Experiment gives PbMoO4 (at 600 nm, wulfenite, along c) a reflectance of 16.05 %. Experiments find that Al (at 10000 nm, band 9-11 um, 298 K) has a reflectance of 96.9 %. Experiments find that Ag2HgS2 (P21/c, at 420 nm, imiterite, R1, lower of two polarised values) has a reflectance of 29.8 %. Experiment gives TlFeS2 (at 400 nm, raguinite, R1, lower of the two polarised values) a reflectance of 23.7 %.